formula	linear thermal expansion coefficient (lab-measured) [10⁻⁶/K]
Fe0.2Zr0.8V1.6P0.4O7 (cubic, nominal composition, oxygen vacancies likely, high-temperature range)	-2.6
Eu2O3 (Ia-3, C-type rare earth, common value for Eu2O3 and Sc2O3, 298 to 701 K)	8.5
Al (500 K)	27
La2S3 (I-43d, γ, Th3P4-defect structure)	9.9
CrOCl (along b, 78 to 300 K)	15
Au0.687Ag0.313 (293 to 1073 K)	17
Sr8Zn8Ge38 (Pm-3n, type-I clathrate, 300 K)	12
AlN (ceramic, 373 to 1273 K)	5.7
ZrO2 (ceramic, substantially pure body, 298 to 673 K)	6.8
Cu0.972Sn0.028 (468 K)	18
B4C (293 to 373 K)	4.6
RbCl (Fm-3m, rock-salt, 10.695 K)	0.091
La0.7Ca0.3Cr0.97O3 (oxygen content 3-delta, 298 to 1273 K)	10
SiO2 (α-quartz, in the basal plane, 293 K)	13
Al2O3 (ceramic, commercial dense alumina ceramic, 298 to 573 K)	7.1
Ti2AlN (211 MAX phase, along a)	11
CaB6 (Pm-3m, CaB6 type, mean coefficient)	5.6
Fe (ingot iron, commercial purity)	12
Eu2O3 (Ia-3, cubic, Mn2O3 type)	7
SrF2 (Fm-3m, powder, fluorite, 573 K)	19
GaAs (300 K)	6.5
Al (473 K)	26
W2C (β, 298 to 1073 K)	6
Pu (β, 388 to 473 K)	50